Experiment gives Pd (Fm-3m, fcc, 300 K) an elastic constant C44 of 72 GPa.